Laboratory data

Measurements on Na (Hall mobility, conductivity times Hall constant, Hall) yield an electron mobility of 49 cm²/(V s).

By experiment, one obtains for Ga0.441In0.559As (film, 2.8e+15 carriers per cm³, nominally undoped, n-type, epitaxial on InP, Hall, 300 K) an electron mobility of 9300 cm²/(V s).

Measurements on Ge (purest available material, drift, 300 K) yield an electron mobility of 3900 cm²/(V s).

Measurements on In2O3 (film, 7.4e+20 carriers per cm³, Sn-doped, Sn/In 0.023) yield an electron mobility of 16.1 cm²/(V s).

Measurements on In0.53Ga0.47As (film, 2e+13 carriers per cm³, undoped, 3 um thick layer, 300 K) yield an electron mobility of 15200 cm²/(V s).

Measurements on PbTe (Fm-3m, halite, 298 K) yield an electron mobility of 1600 cm²/(V s).

Measurements on GaAs (film, high-purity epitaxial, maximum value, 300 K) yield an electron mobility of 10000 cm²/(V s).

By experiment, one obtains for In2O3 (film, 1.9e+19 carriers per cm³, Sn-doped, 10 wt% SnO2 target, deposited at room temperature) an electron mobility of 33.7 cm²/(V s).

Measurements on ZnS (low carrier density, Hall, 300 K) yield an electron mobility of 165 cm²/(V s).

Measurements on Pb0.98Gd0.02Te (n-type, liquid helium temperature, Hall, 4.2 K) yield an electron mobility of 33000 cm²/(V s).

By experiment, one obtains for GaAs (F-43m, 1e+17 carriers per cm³, zincblende, approximate, doping about 1e17 cm-3, 77 K) an electron mobility of 5200 cm²/(V s).

By experiment, one obtains for GaN (film, 8e+14 carriers per cm³, n-type, undoped, closely compensated, as grown by MOCVD, Hall, 298 K) an electron mobility of 43 cm²/(V s).

Measurements on ZnS (P63mc, α, wurtzite, in the basal plane) yield an electron mobility of 165 cm²/(V s).

Measurements on In2O3 (film, 4e+19 carriers per cm³, undoped, planar magnetron sputtered) yield an electron mobility of 19 cm²/(V s).

Measurements on GaP (F-43m, zincblende, intrinsic, 300 K) yield an electron mobility of 150 cm²/(V s).

By experiment, one obtains for ZnO (film, 7.5e+19 carriers per cm³, Ga-doped, n-type, sputtered, annealed in O2 at 550 C, Hall) an electron mobility of 23 cm²/(V s).

Measurements on Si (film, 3.5e+20 carriers per cm³, P-doped plasma-CVD, annealed at 900 C, 200 nm thick, vacancy-rich, Hall, 298 K) yield an electron mobility of 89.3 cm²/(V s).

By experiment, one obtains for ZnS (F-43m, sphalerite, synthetic, Hall) an electron mobility of 160 cm²/(V s).

By experiment, one obtains for GaSe (P63/mmc, hexagonal, in the basal plane) an electron mobility of 300 cm²/(V s).

By experiment, one obtains for GaAs (n-type, 9.0e13 cm-3 donors, 7.0e13 cm-3 acceptors, 14 um thick sample, 77 K) an electron mobility of 160000 cm²/(V s).

Measurements on BiI3 (rhombohedral) yield an electron mobility of 680 cm²/(V s).

By experiment, one obtains for InP (film, highest value, GSMBE-grown, electron concentration below 1e15 cm-3, 77 K) an electron mobility of 112000 cm²/(V s).

By experiment, one obtains for InAs (5e+16 carriers per cm³, n-type, Sn-doped whisker) an electron mobility of 18000 cm²/(V s).

Measurements on ZnO (film, 1.7e+19 carriers per cm³, F doped, magnetron sputtered, as-grown, Hall, 298 K) yield an electron mobility of 4.7 cm²/(V s).